By experiment, one obtains for CuNd3GeS7 (hexagonal, X-ray density from lattice parameters) a density of 5.123 g/cm³.

By experiment, one obtains for Be17Nb2 (hR19) a density of 3.23 g/cm³.

Measurements on BiOCl (P4/nmm, bismoclite, measured specific gravity) yield a density of 7.72 g/cm³.

Measurements on P2S5 (from specific gravity, 293 K) yield a density of 2.03 g/cm³.